formula	size of the valence band offset (experimental) [eV]
ZnSe (film, (001) face, stoichiometric interface, mixed 50% As 50% Se plane, with GaAs)	0.6
(HfO2)0.408(Al2O3)0.592 (film on (-201) Ga2O3, with Ga2O3)	0.19